{"formula": "Zn (printed as conductivity)", "source": "experimental", "resistivity [μΩ cm]": 5.38}